Measured properties

By experiment, one obtains for Ta2GaC (P63/mmc) a unit cell of a = 3.1 Å, c = 13.57 Å.